Reported measurements

- CrSe (P63/mmc, for Cr): effective paramagnetic moment (measured) 4.6 μB
- Tb2RhSi3 (AlB2-derived hexagonal, for Tb): effective paramagnetic moment (measured) 9.7 μB
- TbN (for Tb): effective paramagnetic moment (measured) 10 μB
- Ce (Fm-3m, γ, for Ce, 298 K): effective paramagnetic moment (measured) 2.52 μB
- GdRu2Si2 (for Gd): effective paramagnetic moment (measured) 7.96 μB
- K2FeF5 (powder, Curie-Weiss fit above 200 K, for Fe): effective paramagnetic moment (measured) 5.93 μB
- ErNiSb (F-43m, half-Heusler, MgAgAs type, for Er): effective paramagnetic moment (measured) 9.7 μB
- KMnF4 (from Curie-Weiss law, for Mn): effective paramagnetic moment (measured) 4.87 μB
- Ni (approximate, from well above Curie temperature, for Ni): effective paramagnetic moment (measured) 1.7 μB
- NaMnCl3 (R-3, ilmenite type, for Mn): effective paramagnetic moment (measured) 6.05 μB
- K2ReCl6 (room temperature moment, for Re, 298 K): effective paramagnetic moment (measured) 3.72 μB
- La0.55Li0.058Mn0.14TiO2.99 (perovskite, for Mn): effective paramagnetic moment (measured) 5.86 μB